Laboratory data

Al5Re24 (I-43m, A12) by measurement -> superconducting temperature 3.4 K
TlGdSrCaCuO6 by measurement -> superconducting temperature 30 K
FeTe0.55Se0.45 by measurement -> superconducting temperature 14 K
Tl2Ba2Ca2Cu3O9.991 (ceramic, oxygen deficiency 0.009 relative to as-sintered sample) by measurement -> superconducting temperature 116 K
Ti0.99Fe0.01 (α^m (martensitic, hexagonal), transition midpoint) by measurement -> superconducting temperature 2.3 K
V3Ga by measurement -> superconducting temperature 14 K
In (film, vapour-condensed at 300 K) by measurement -> superconducting temperature 3.4 K
(Mo0.6Ru0.4)82B18 (amorphous) by measurement -> superconducting temperature 6 K
ZrRuP (P-62m, Fe2P type) by measurement -> superconducting temperature 13 K
ThN by measurement -> superconducting temperature 3.2 K
Tl2Ba2Ca2Cu3O10 (film, zero resistance, c-axis oriented polycrystalline film on MgO) by measurement -> superconducting temperature 117 K
V3Ge0.75Al0.25 by measurement -> superconducting temperature 12 K
Tl0.5Pb0.5Sr2Ca0.8Y0.2Cu2O7 (nominal oxygen content) by measurement -> superconducting temperature 108 K
SnMo6S8 by measurement -> superconducting temperature 13 K
MgB2 (P6/mmm, isotopically pure 11B) by measurement -> superconducting temperature 39 K
La1.9Sr0.1CuO4 (zero field, underdoped) by measurement -> superconducting temperature 29 K
V (Im-3m, bcc) by measurement -> superconducting temperature 5.1 K
RuSr2Gd1.5Ce0.5Cu2O10 (ceramic, intragranular transition, as-prepared, oxygen-deficient (10-delta), zero field) by measurement -> superconducting temperature 37 K
Rh3Th7 (P63mc, D10_2) by measurement -> superconducting temperature 2.1 K
MoN (maximum reported value) by measurement -> superconducting temperature 12 K
Nb3Sn (film, nominal value) by measurement -> superconducting temperature 18 K
NbO (Pm-3m, NbO type) by measurement -> superconducting temperature 1 K
Mo3Al2C by measurement -> superconducting temperature 9.2 K
HgBa2Ca2Cu3O8 (ceramic, Hg-1223, tetragonal, nominal composition, excess oxygen, sintered 100 h in air) by measurement -> superconducting temperature 118 K
Al (bulk) by measurement -> superconducting temperature 1.2 K
Nb0.6Re0.1Zr0.1Hf0.1Ti0.1 (Im-3m, bcc, zero field) by measurement -> superconducting temperature 5.2 K
V3Sn (Pm-3n, A15) by measurement -> superconducting temperature 3.4 K
GdBa2Cu3O7 by measurement -> superconducting temperature 94 K
Ti (crystalline element) by measurement -> superconducting temperature 0.4 K
Mo6Se8 (Chevrel phase, rhombohedral) by measurement -> superconducting temperature 6.3 K
HgBa2CuO4 (Hg-1201, oxygen excess delta, as first synthesized) by measurement -> superconducting temperature 94 K
TbMo6S8 (Chevrel phase) by measurement -> superconducting temperature 2.1 K